As measured, ZrO2 (with Si) is found to have a size of the conduction band offset of 1.8 eV.
As measured, In0.53Ga0.47As (with In0.52Al0.48As) is found to have a size of the conduction band offset of 0.47 eV.
As measured, Al2O3 (PEALD Al2O3, with GaN, Al2O3's edge is higher) is found to have a size of the conduction band offset of 1.2 eV.
Si (approximate, with SiO2, SiO2's edge is higher) was studied experimentally, and its size of the conduction band offset equals 3.1 eV.